Laboratory data

In2O3 (cubic, approximate, within 30 K) by measurement -> melting point 1950 °C
AgInTe2 by measurement -> melting point 680 °C
CeN by measurement -> melting point 2560 °C
Ni31Si12 by measurement -> melting point 1242 °C
Cs3DyI6 by measurement -> melting point 715 °C
Cu2.7As (β-domeykite) by measurement -> melting point 827 °C
KReO4 by measurement -> melting point 553 °C
Bi4(GeO4)3 (cubic) by measurement -> melting point 1049.8 °C
Be (β, bcc) by measurement -> melting point 1289 °C
Al2O3 (at least 99.5% pure) by measurement -> melting point 2050 °C
Cu0.902Zn0.098 by measurement -> melting point 1040 °C
KPbO2 by measurement -> melting point 650 °C
GeBi4Te7 (trigonal, incongruent) by measurement -> melting point 575 °C
BeO (ceramic, 99.5% pure) by measurement -> melting point 2550 °C
La2SiO5 by measurement -> melting point 1930 °C
Ge (approximate) by measurement -> melting point 940 °C
GaCl3 by measurement -> melting point 77.5 °C
As4S4 by measurement -> melting point 307 °C
Ni3Al (ordered face centered cubic) by measurement -> melting point 1390 °C
Ca3Ti2O7 (incongruent, peritectic decomposition to CaTiO3, approximate) by measurement -> melting point 1740 °C
Fe(NO3)2(H2O)6 (congruent) by measurement -> melting point 60 °C
PS(NCO)3 by measurement -> melting point 8.8 °C
ZrC (fcc) by measurement -> melting point 3472 °C
HfSiO4 (I41/amd, zircon type (hafnon), incongruent) by measurement -> melting point 1750 °C